Na1.48Ni(Fe(CN)6)0.89 (monoclinic, contains 16 wt% water) by measurement -> monoclinic angle β 92.13 °
LiP (monoclinic) by measurement -> monoclinic angle β 117.1 °
Ba1.2Mn8O16 (hollandite) by measurement -> monoclinic angle β 89.96 °
NaMg(NH2BH3)3 (powder, indexed cell, structure not solved) by measurement -> monoclinic angle β 115.99 °
Dy2(OH)4SO4(H2O)2 (powder) by measurement -> monoclinic angle β 90.034 °
CePO4 (monazite) by measurement -> monoclinic angle β 103.43 °
Al6(AsO4)3(OH)9(H2O)13 (penberthycroftite, monoclinic, 100 K) by measurement -> monoclinic angle β 94.19 °
LaSc3(BO3)4 (γ) by measurement -> monoclinic angle β 105.48 °